Laboratory data

Measurements on RbOH (298.15 K) yield a formation enthalpy of -418 kJ/mol. By experiment, one obtains for SiC (298 K) a formation enthalpy of -73.22 kJ/mol. By experiment, one obtains for NiS (from rhombic sulfur, 298 K) a formation enthalpy of -93 kJ/mol. Measurements on NiSi2 (298 K) yield a formation enthalpy of -94.2 kJ/mol. Measurements on NH4BrO3 (solid) yield a formation enthalpy of -213 kJ/mol. By experiment, one obtains for MnF2 a formation enthalpy of -849 kJ/mol. By experiment, one obtains for AlF3 (α, 298 K) a formation enthalpy of -1511.1 kJ/mol. Measurements on MnS2 (298 K) yield a formation enthalpy of -225.71 kJ/mol. Measurements on CoSi yield a formation enthalpy of -100.42 kJ/mol. Measurements on VCl3 (298 K) yield a formation enthalpy of -573 kJ/mol. Measurements on H2O (ice, 298 K) yield a formation enthalpy of -292.05 kJ/mol. By experiment, one obtains for Al2O3 (ρ, 298 K) a formation enthalpy of -1636 kJ/mol. By experiment, one obtains for Mo2C (298 K) a formation enthalpy of -49.5 kJ/mol. By experiment, one obtains for LiOH(H2O) (monoclinic) a formation enthalpy of -791 kJ/mol. Measurements on BaI2 (Pnma, 298 K) yield a formation enthalpy of -602.3 kJ/mol. By experiment, one obtains for MnSO4 (orthorhombic, 298 K) a formation enthalpy of -1066 kJ/mol. By experiment, one obtains for Ca3Si2O7 (rankinite, 298 K) a formation enthalpy of -3943 kJ/mol. Measurements on NiF2 (tetragonal, 298 K) yield a formation enthalpy of -657.7 kJ/mol. By experiment, one obtains for Rb2O4 (298 K) a formation enthalpy of -528.37 kJ/mol. Measurements on PbSe (from cell data at 490-600 K, recalculated to 298.15 K, 298.15 K) yield a formation enthalpy of -100.3 kJ/mol. By experiment, one obtains for HfC0.91 (298 K) a formation enthalpy of -225 kJ/mol. Measurements on SbBr3 yield a formation enthalpy of -259.8 kJ/mol. Measurements on Ag3PO4 (298 K) yield a formation enthalpy of -1005 kJ/mol. By experiment, one obtains for ZnS (298.15 K) a formation enthalpy of -205.18 kJ/mol. By experiment, one obtains for Na2PtCl6 (298 K) a formation enthalpy of -1125.5 kJ/mol. Measurements on Sn (grey, 298 K) yield a formation enthalpy of -2.1 kJ/mol. Measurements on VOCl (298.15 K) yield a formation enthalpy of -600 kJ/mol. By experiment, one obtains for Na2SiO3 (crystalline) a formation enthalpy of -1524.4 kJ/mol. Measurements on CaSe (mean of vapour-pressure and calorimetric results, 298.15 K) yield a formation enthalpy of -414.4 kJ/mol. Measurements on CaSn3 yield a formation enthalpy of -180 kJ/mol. By experiment, one obtains for Am(OH)3 (powder, hexagonal, recalculated with revised Am metal dissolution enthalpy, 298.15 K) a formation enthalpy of -1366.8 kJ/mol. By experiment, one obtains for ZnF2 (298 K) a formation enthalpy of -764.4 kJ/mol.